Reported measurements

compound, source, volume thermal expansion coefficient [10⁻⁶/K]
KMgF3, lab-measured, 60
Al (three times linear coefficient), lab-measured, 70.5
"BaB2Si2O8 (powder, maleevite, 303 to 1173 K)", lab-measured, 26.3
"Fe3Al2(SiO4)3 (garnet (almandine), 673 K)", lab-measured, 25
Zn (600 K), lab-measured, 102.6
"C (Fd-3m, diamond, 298 to 923 K)", lab-measured, 9.1
Li (three times linear coefficient), lab-measured, 168
"Zr (α, 293 K)", lab-measured, 17.68
"KTaO3 (Pm-3m, cubic perovskite, 1000 K)", lab-measured, 27
"SiO2 (coesite, 1073 K)", lab-measured, 14
"Y2O3 (cubic, 298 K)", lab-measured, 19.7
"KBr (mean over range, 89 to 194 K)", lab-measured, 101